Al2O3 (ceramic, 99.5% Al2O3, 293 K) was studied experimentally, and its thermal conductivity equals 36 W/(m K).

Fe (673 K) was studied experimentally, and its thermal conductivity equals 50 W/(m K).

Ag (99.9% pure, 373 K) was studied experimentally, and its thermal conductivity equals 415 W/(m K).

As measured, Al2O3 (ruby, ruby, 0.05 wt% Cr, 673 K) is found to have a thermal conductivity of 13 W/(m K).

As measured, ZrC (Fm-3m, NaCl type, 298 K) is found to have a thermal conductivity of 20 W/(m K).

As measured, HgSe (F-43m, sphalerite, 300 K) is found to have a thermal conductivity of 1 W/(m K).

As measured, TiNbAlC (lattice part, 298 K) is found to have a thermal conductivity of 7.2 W/(m K).

As measured, Au (near room temperature) is found to have a thermal conductivity of 317 W/(m K).